Experimental results

Task: give the experimental result for GaAs (cubic).
Answer: heat of fusion 88 kJ/mol

Q: What heat of fusion has been measured for PF5?
A: 12 kJ/mol.

Task: give the experimental result for I2.
Answer: heat of fusion 15 kJ/mol

Q: What heat of fusion has been measured for SnBr4?
A: 12 kJ/mol.

Task: give the experimental result for Mg.
Answer: heat of fusion 8.9 kJ/mol

Q: What heat of fusion has been measured for Pb?
A: 4.8 kJ/mol.

Task: give the experimental result for Na2CrO4.
Answer: heat of fusion 24 kJ/mol

Q: What heat of fusion has been measured for HBr (solid)?
A: 2.4 kJ/mol.

Q: What heat of fusion has been measured for S (β monoclinic)?
A: 1.7 kJ/mol.

Q: What heat of fusion has been measured for CaBr2?
A: 29 kJ/mol.

Task: give the experimental result for Fe.
Answer: heat of fusion 14 kJ/mol

Q: What heat of fusion has been measured for K (internal energy change at 1 bar)?
A: 2.4 kJ/mol.

Task: give the experimental result for Si.
Answer: heat of fusion 51 kJ/mol

Task: give the experimental result for Na2B4O7.
Answer: heat of fusion 81 kJ/mol

Task: give the experimental result for Ni.
Answer: heat of fusion 17 kJ/mol

Task: give the experimental result for Ba.
Answer: heat of fusion 7.8 kJ/mol

Task: give the experimental result for Ru.
Answer: heat of fusion 38 kJ/mol

Q: What heat of fusion has been measured for SrCl2?
A: 16 kJ/mol.

Task: give the experimental result for Sn.
Answer: heat of fusion 7.1 kJ/mol

Q: What heat of fusion has been measured for Al2O3?
A: 111 kJ/mol.

Task: give the experimental result for Sn2P2S6.
Answer: heat of fusion 104 kJ/mol

Q: What heat of fusion has been measured for As?
A: 24 kJ/mol.

Task: give the experimental result for Ce.
Answer: heat of fusion 5.2 kJ/mol

Task: give the experimental result for Li2CO3.
Answer: heat of fusion 45 kJ/mol

Q: What heat of fusion has been measured for Pt (Fm-3m, fcc)?
A: 22 kJ/mol.

Q: What heat of fusion has been measured for AgNO3?
A: 13 kJ/mol.

Q: What heat of fusion has been measured for Re (hexagonal)?
A: 33 kJ/mol.

Task: give the experimental result for AgNO3.
Answer: heat of fusion 12 kJ/mol

Q: What heat of fusion has been measured for Re (P63/mmc, hcp (A3))?
A: 38 kJ/mol.

Task: give the experimental result for Sb4O6 (after cubic to orthorhombic transition at 570 C).
Answer: heat of fusion 110 kJ/mol

Task: give the experimental result for Xe (solid).
Answer: heat of fusion 2.3 kJ/mol

Task: give the experimental result for PbO.
Answer: heat of fusion 26 kJ/mol